- CeRu2Al10 (YbFe2Al10 type, Curie-Weiss fit above 300 K, field 1 T, for Ce, along b): effective paramagnetic moment (lab-measured) 3 μB
- CsCuCl3 (for Cu, 300 K): effective paramagnetic moment (lab-measured) 1.95 μB
- Cr2S3 (rhombohedral, for Cr, 245 to 940 K): effective paramagnetic moment (lab-measured) 4.1 μB
- YbNi4B (for Yb): effective paramagnetic moment (lab-measured) 5 μB
- MnSb (P63/mmc, NiAs type, for Mn): effective paramagnetic moment (lab-measured) 4.1 μB
- GdC82 (endohedral fullerene Gd@C82, per Gd@C82 molecule, fit over 5-200 K at 5 T, for Gd): effective paramagnetic moment (lab-measured) 6.9 μB
- EuB6 (for Eu): effective paramagnetic moment (lab-measured) 7.9 μB
- Fe(SO3F)3 (powder, for Fe): effective paramagnetic moment (lab-measured) 5.33 μB
- Cr(NH3)4(H2O)SO4 (for Cr, 295 K): effective paramagnetic moment (lab-measured) 4.89 μB
- K2CuF4 (for Cu): effective paramagnetic moment (lab-measured) 1.8 μB
- Er2(SO4)3(H2O)8 (from room-temperature susceptibility, Curie law without Weiss constant, for Er, 298 K): effective paramagnetic moment (lab-measured) 9.4 μB
- GdIrSi3 (for Gd): effective paramagnetic moment (lab-measured) 8.12 μB
- Tb0.2Y0.8Ni2B2C (for Tb, along c): effective paramagnetic moment (lab-measured) 9.7 μB
- HoS (apparent moment at ordinary temperatures, for Ho): effective paramagnetic moment (lab-measured) 10.3 μB
- TmCuAl (Fe2P type, for Tm): effective paramagnetic moment (lab-measured) 7.6 μB
- AmI2 (for Am): effective paramagnetic moment (lab-measured) 6.7 μB